Experimental results

compound & method & transverse speed of sound [km/s] \\
\hline
Na0.47Ca0.53Al1.53Si2.47O8 (plagioclase, displacement along [1-10], along [110]) & experiment & 3.84 \\
Nb (polycrystal, 293 K) & experiment & 2.1 \\
Pb5(SiO4)(VO4)2 (hexagonal, Hill average from measured single-crystal stiffnesses, 298 K) & experiment & 1.826 \\
Ta (Hill average of single-crystal elastic constants, 300 K) & experiment & 2.039 \\
InAs (polarized along [1-10], along [110], 293 K) & experiment & 1.83 \\
ZnSe (cubic, polarised along [1-10], along [110], 300 K) & experiment & 1.84 \\
TiO2 (P42/mnm, rutile, displacement [001], along [110]) & experiment & 5.405 \\
CdTe (along [111], 293 K) & experiment & 1.46 \\
NaAlSi2O6 (jadeite) & experiment & 4.75 \\
C (Fd-3m, diamond, along [-4 1 10], 298 K) & experiment & 11.44 \\
SiO2 (quartz, isotropic average) & experiment & 4.09 \\
ZrSiO4 (zircon, metamict, metamict (radiation-damaged), Hill average from single-crystal elastic constants, 298 K) & experiment & 4.479 \\